{"formula": "La2CuO4 (orthorhombic, canted spins, weak ferromagnetism hidden at zero field)", "source": "lab-measured", "magnetic order": "antiferromagnetic"}
{"formula": "FeOOH (feroxyhyte (δ′))", "source": "lab-measured", "magnetic order": "ferrimagnetic"}
{"formula": "FeNi (P4/mmm, tetrataenite, from meteorite, about 50% Ni)", "source": "lab-measured", "magnetic order": "ferromagnetic"}
{"formula": "MnSe2 (cubic)", "source": "lab-measured", "magnetic order": "antiferromagnetic"}
{"formula": "Bi0.6La0.4FeO3 (canted, weak ferromagnetic moment)", "source": "lab-measured", "magnetic order": "antiferromagnetic"}
{"formula": "LaMnO3 (Pnma, orthorhombic perovskite)", "source": "lab-measured", "magnetic order": "antiferromagnetic"}
{"formula": "TbHg (Pm-3m, CsCl type)", "source": "lab-measured", "magnetic order": "antiferromagnetic"}
{"formula": "PrNi3", "source": "lab-measured", "magnetic order": "ferromagnetic"}
{"formula": "Co3O4 (bulk)", "source": "lab-measured", "magnetic order": "antiferromagnetic"}
{"formula": "NdOs4Sb12", "source": "lab-measured", "magnetic order": "ferromagnetic"}
{"formula": "K2NiF4 (tetragonal, quasi-two-dimensional)", "source": "lab-measured", "magnetic order": "antiferromagnetic"}
{"formula": "Ir0.22Mn0.78 (face-centred tetragonal)", "source": "lab-measured", "magnetic order": "antiferromagnetic"}
{"formula": "FeTe (bi-stripe, slightly off-stoichiometric)", "source": "lab-measured", "magnetic order": "antiferromagnetic"}
{"formula": "Ga0.932Mn0.068As (film)", "source": "lab-measured", "magnetic order": "ferromagnetic"}
{"formula": "MnAs (ferromagnetic at room temperature)", "source": "lab-measured", "magnetic order": "ferromagnetic"}
{"formula": "Fe2TeO5", "source": "lab-measured", "magnetic order": "antiferromagnetic"}